Task: give the experimental result for RbReO4.
Answer: melting point 598 °C

Q: What melting point has been measured for Ge?
A: 937.4 °C.